Values from experiment

compound, source, unit cell
LiOH(H2O) (monoclinic), measured, "a = 7.37 Å, b = 8.26 Å, c = 3.19 Å"